{"formula": "Fe (polycrystal, Armco iron, commercial purity, 773 K)", "source": "measured", "thermal conductivity [W/(m K)]": 43.5}
{"formula": "BeO (400 K)", "source": "measured", "thermal conductivity [W/(m K)]": 196}
{"formula": "Ag (>99% pure)", "source": "measured", "thermal conductivity [W/(m K)]": 418}
{"formula": "C (diamond, type II, insulating, 300 K)", "source": "measured", "thermal conductivity [W/(m K)]": 2300}
{"formula": "ThO2 (ceramic, sintered, zero porosity, 400 K)", "source": "measured", "thermal conductivity [W/(m K)]": 8.2}
{"formula": "Al2O3 (sapphire, along 36° to c, 77 K)", "source": "measured", "thermal conductivity [W/(m K)]": 1100}
{"formula": "Se (298 K)", "source": "measured", "thermal conductivity [W/(m K)]": 2.48}
{"formula": "Au (200 K)", "source": "measured", "thermal conductivity [W/(m K)]": 323}
{"formula": "KAl3Si3O10(OH)2 (polycrystal, muscovite, mixed-orientation aggregate, average)", "source": "measured", "thermal conductivity [W/(m K)]": 2.35}
{"formula": "CoSb3 (skutterudite, lattice part, unfilled)", "source": "measured", "thermal conductivity [W/(m K)]": 10}
{"formula": "UO2 (2000 K)", "source": "measured", "thermal conductivity [W/(m K)]": 2.3}
{"formula": "BeO (ceramic, purity above 99.5%, 773 K)", "source": "measured", "thermal conductivity [W/(m K)]": 70}
{"formula": "Y2O3 (ceramic, colourless, oxidising atmosphere, 99% purity, 0.5-4% porosity, 2023 K)", "source": "measured", "thermal conductivity [W/(m K)]": 2.4}
{"formula": "Ni", "source": "measured", "thermal conductivity [W/(m K)]": 89.9}
{"formula": "Si (80 K)", "source": "measured", "thermal conductivity [W/(m K)]": 1340}
{"formula": "Ta (1273 K)", "source": "measured", "thermal conductivity [W/(m K)]": 57}
{"formula": "GdVO4 (I41/amd, zircon type, along a)", "source": "measured", "thermal conductivity [W/(m K)]": 10.1}
{"formula": "Cr (from heat flux at 100 K/cm gradient)", "source": "measured", "thermal conductivity [W/(m K)]": 94}
{"formula": "MgO (Fm-3m, periclase, 311 K)", "source": "measured", "thermal conductivity [W/(m K)]": 46}
{"formula": "S (amorphous, 100 K)", "source": "measured", "thermal conductivity [W/(m K)]": 0.16}
{"formula": "C (Fd-3m, diamond, type IIa, 200 K)", "source": "measured", "thermal conductivity [W/(m K)]": 4500}
{"formula": "Y3Al5O12 (Ia-3d, garnet, 200 K)", "source": "measured", "thermal conductivity [W/(m K)]": 23}
{"formula": "W (Im-3m, bcc, 1600 K)", "source": "measured", "thermal conductivity [W/(m K)]": 109}
{"formula": "Ga2Se3 (α, 300 K)", "source": "measured", "thermal conductivity [W/(m K)]": 0.51}
{"formula": "U (Cmcm, α, 773 K)", "source": "measured", "thermal conductivity [W/(m K)]": 39}
{"formula": "Pd0.4Ag0.6 (273 K)", "source": "measured", "thermal conductivity [W/(m K)]": 48.1}
{"formula": "W (573 K)", "source": "measured", "thermal conductivity [W/(m K)]": 150}
{"formula": "TiN (cubic, 293 K)", "source": "measured", "thermal conductivity [W/(m K)]": 19.26}
{"formula": "La0.18Y1.82O3 (ceramic, cubic, 973 K)", "source": "measured", "thermal conductivity [W/(m K)]": 3.95}
{"formula": "SiO2 (amorphous, film, thin sputtered oxide)", "source": "measured", "thermal conductivity [W/(m K)]": 1.1}
{"formula": "Al (commercial purity, 373 K)", "source": "measured", "thermal conductivity [W/(m K)]": 205}
{"formula": "Cd (in the basal plane, 400 K)", "source": "measured", "thermal conductivity [W/(m K)]": 101}